Measured properties

Task: give the experimental result for Gd2(MoO4)3 (at 546 nm, β, along c).
Answer: refractive index 1.9065

Q: What refractive index has been measured for KNbO3 (at 1064.2 nm, along b)?
A: 2.1196.

Task: give the experimental result for MnWO4 (at 589 nm, huebnerite, least principal value).
Answer: refractive index 2.15

Q: What refractive index has been measured for VO2 (film, at 633 nm, tetragonal rutile-like, metallic phase, above 340 K transition)?
A: 2.

Q: What refractive index has been measured for KClO4 (at 589 nm, orthorhombic, greatest principal value, 298 K)?
A: 1.4768.

Task: give the experimental result for Na2Al2Si3O10(H2O)2 (Fdd2, at 589 nm, natrolite, least principal value).
Answer: refractive index 1.48

Q: What refractive index has been measured for KAlSiO4 (at 589 nm, kalsilite, along c)?
A: 1.53.

Q: What refractive index has been measured for ZnSe (below the gap)?
A: 2.43.

Task: give the experimental result for C0.681H0.319 (amorphous, film, a-C:H, from benzene, 400 V bias).
Answer: refractive index 2

Task: give the experimental result for PbFe6(SO4)4(OH)12 (at 589 nm, plumbojarosite, along c).
Answer: refractive index 1.783

Task: give the experimental result for Ca3(VO4)2 (R3c, at 2720 nm, II, trigonal, in the basal plane, 295 K).
Answer: refractive index 1.8277

Q: What refractive index has been measured for BaBe2Si2O7 (at 589 nm, barylite, orthorhombic, single value)?
A: 1.7.

Q: What refractive index has been measured for InN (at 620 nm)?
A: 2.65.

Q: What refractive index has been measured for Mg3(AsO4)2(H2O)8 (at 589 nm, hoernesite, middle principal value)?
A: 1.571.

Task: give the experimental result for Al2O3 (R-3c, at 1000 nm, sapphire, in the basal plane).
Answer: refractive index 1.76

Task: give the experimental result for ZnO (film, at 632.8 nm, sputtered epitaxial film on sapphire).
Answer: refractive index 1.98

Q: What refractive index has been measured for H2O (at 589 nm, ice, single listed index)?
A: 1.309.

Task: give the experimental result for (NH4)3H6Al(MoO4)6(H2O)7 (at 589 nm, greatest principal value).
Answer: refractive index 1.741

Q: What refractive index has been measured for PbSbO2Cl (at 589 nm, nadorite, greatest principal value)?
A: 2.4.

Q: What refractive index has been measured for Ca2Cu(UO2)(CO3)4(H2O)6 (P21, at 589 nm, voglite, greatest principal value)?
A: 1.564.

Task: give the experimental result for Al2O3 (R-3c, at 400 nm, sapphire).
Answer: refractive index 1.8

Q: What refractive index has been measured for NaHCa2Al4(CO3)4(OH)10 (P4/nmm, at 589 nm, tunisite, along c)?
A: 1.599.

Task: give the experimental result for NaLiAl4Si2O10(OH)2 (at 589 nm, ephesite, least principal value).
Answer: refractive index 1.592

Task: give the experimental result for TiO2 (film, at 640 nm, 140 nm thick, substrate at 175 C).
Answer: refractive index 2.25

Task: give the experimental result for Al2O3 (R-3c, at 546.1 nm, α (sapphire)).
Answer: refractive index 1.7707

Task: give the experimental result for LiCaAlF6 (P-31c, Ce-doped laser host).
Answer: refractive index 1.39

Task: give the experimental result for Mn3O4 (at 671 nm, hausmannite, in the basal plane).
Answer: refractive index 2.46

Task: give the experimental result for SiO2 (amorphous, at 3000 nm, fused silica).
Answer: refractive index 1.42

Q: What refractive index has been measured for Si (amorphous, film, at 1550 nm, hydrogenated a-Si:H, intrinsic, PECVD at 120 C)?
A: 3.2.

Task: give the experimental result for Ba0.54Sr0.46Nb2O6 (at 532.1 nm, in the basal plane).
Answer: refractive index 2.355

Task: give the experimental result for Al2O3 (at 694 nm, ruby, lightly Cr-doped; laser wavelength).
Answer: refractive index 1.76

Task: give the experimental result for SrTiO3 (at 632.8 nm, perovskite, 4.2 to 300 K).
Answer: refractive index 2.38